Laboratory data

formula & method & quadrupole splitting [mm/s] \\
\hline
Ca0.2Fe1.4Mg1.2Si3.5Al0.3O10(OH)2 (smectite, octahedral Fe2+, 6% of area, for Fe, 298 K) & experiment & 2.65 \\
SnO (romarchite, for Sn, 298 K) & experiment & 1.31 \\
CaLaBaCu2.91Fe0.09O7 (P4/mmm, doublet A, Fe at Cu(1) chain site, fourfold oxygen coordination, for Fe, 298 K) & experiment & 1.69 \\
Pr0.7Ca0.3Mn0.95Fe0.05O3 (Pnma, polycrystal, orthorhombic perovskite, for Fe, 298 K) & experiment & 0.21 \\
Fe3(PO4)2(H2O)8 (vivianite, Fe2+, Fe(1) site, for Fe, 298 K) & experiment & 2.48 \\
Gd3Fe62B14 (subspectrum Fe2, site not assigned, magnetically split, for Fe, 300 K) & experiment & 0.01 \\
EuCrO3 (for Eu, 295.5 K) & experiment & 5.87 \\
K2Sr(FeO4)2 (for Fe, 298 K) & experiment & 0.14 \\
CoFeF5(H2O)2 (Fe3+ site, for Fe, 76 K) & experiment & 0.553 \\
Gd5Ge2Si1.2Sn0.8 (Pnma, powder, orthorhombic Gd5Si4 type, 4(c) site, 21% area; magnetic splitting not resolved, for Gd, 4.2 K) & experiment & 1.99 \\
KAl2(Si3Al)O10(OH)2 (muscovite, Fe2+ impurity on M1 site, for Fe, 298 K) & experiment & 2.2 \\
K2Na5Fe15(PO4)12(OH)2 (arrojadite, Fe2+, M3,5 site, 31% area, natural mineral, for Fe, 298 K) & experiment & 2.15 \\
OsP2 (186Os 137.16 keV line, as eQVzz/4 with asymmetry factor, for Os) & experiment & 3.66 \\
FeN0.105 (Fm-3m, austenite, Fe with one nearest N, none in second shell (ordered-model fit), for Fe) & experiment & 0.67 \\
SmCo2Fe2B (2c site, for Fe, 298 K) & experiment & 1.155 \\
YBa2Cu2.95Fe0.05O7 (component D-1 (Cu1 site); oxygen-loaded at 723 K, oxygen content 7-x, for Fe, 298 K) & experiment & 1.96 \\
TmFe4B (2d+2c sites, 2 B neighbours, for Fe, 300 K) & experiment & 0.3 \\
FeS2 (Pa-3, powder, pyrite, for Fe, 298 K) & experiment & 0.602 \\
Na1.8Ca0.1Fe4.6Mg0.3Si8O22(OH)2 (amphibole, octahedral Fe2+, area fraction 0.36, for Fe, 298 K) & experiment & 2.87 \\
GdFe6Al6 (I4/mmm, ThMn12 type, for Gd) & experiment & 0.39 \\
Li3.59Ti2.83Fe0.13O7 (Pnma, ramsdellite, octahedral Fe(II), 15% subspectrum; electrochemically lithiated, for Fe) & experiment & 1.39 \\
Na3Fe(CN)5NH3 (for Fe, 298 K) & experiment & 0.6 \\
PbFe0.5Ta0.5O3 (perovskite, for Fe, 298 K) & experiment & 0.44 \\
Sn3BrF5 (for Sn, 80 K) & experiment & 1.18 \\